Measured properties

[lab-measured] Ir2La (Fd-3m, C15): superconducting temperature = 0.48 K
[lab-measured] PtZr: superconducting temperature = 3 K
[lab-measured] SrTiO3 (1e+20 carriers per cm³, perovskite, n-type, Nb-doped or oxygen-deficient, approximate maximum over doping): superconducting temperature = 0.4 K
[lab-measured] PbMo6S8 (Chevrel phase): superconducting temperature = 15.3 K
[lab-measured] Hg (solid): superconducting temperature = 4.22 K
[lab-measured] YBa2Cu3O6.79: superconducting temperature = 73.4 K
[lab-measured] ReC (cubic): superconducting temperature = 3.4 K
[lab-measured] (Cu0.75Mo0.25)Sr2YCu2O7 (P4/mmm, highest Tc, O7+delta): superconducting temperature = 88 K
[lab-measured] ErRh4B4 (tetragonal, zero field, reentrant, upper transition): superconducting temperature = 8.7 K
[lab-measured] YBa2Cu3O6.5 (orthorhombic, plateau value, oxygen content approximate, Zr-gettered anneal): superconducting temperature = 60 K
[lab-measured] Nb3Al (Pm-3n, A15, unirradiated): superconducting temperature = 18.6 K
[lab-measured] NbN (δ): superconducting temperature = 17 K